{"formula": "P (black phosphorus, orthorhombic, direct, bulk, approximate)", "source": "experimental", "band gap [eV]": 0.34}